Measured properties

composition	electron mobility (lab-measured) [cm²/(V s)]
InGaZnO4 (amorphous, film, low-quality film (low laser fluence), as deposited, 3-5e19 carriers per cm3, Hall)	2.5
NbCoSb (F-43m, polycrystal, 6e+21 carriers per cm³, half-Heusler, hot pressed at 1000 C, 94% dense, Hall, 298 K)	3.6
Ba7.96Ga15.9Sn30.05 (I-43m, 4.1e+19 carriers per cm³, type-VIII clathrate, n-type, Sn flux, Hall, 300 K)	27
GaAs (1e+16 carriers per cm³, n-type, donor doping 1e16 cm-3, 300 K)	6500
Cd0.85Mn0.15Te (film, In-doped, photoassisted MBE epilayer, x and value approximate, Hall, 298 K)	350
ZnO (film, approximate, highest value among undoped MBE films on sapphire, in the basal plane, Hall, 300 K)	150
Bi2S3 (orthorhombic)	200
GaAs (approximate, good-quality material)	8000